Researchers measured HgSe and found that its elastic constant C12 is 51 GPa.
When AlN (film, sputtered c-axis-oriented polycrystalline film) is measured, the elastic constant C12 is 122 GPa.